Reported measurements

[measured] CsI (cation vacancy, for Cs): vacancy migration energy = 13 kcal/mol